Experimental results

By experiment, one obtains for Eu (polycrystal, bcc, 300 K) a resistivity of 86 μΩ cm.